[experimental] Os (standard enthalpy of atomisation): cohesive energy = 782 kJ/mol
[experimental] Po (enthalpy of atomization at 25 C, 298 K): cohesive energy = 145 kJ/mol